Measured properties

| composition | unit cell, experimental |
|---|---|
| Si (Fd-3m, diamond, 298 K) | a = 5.431 Å |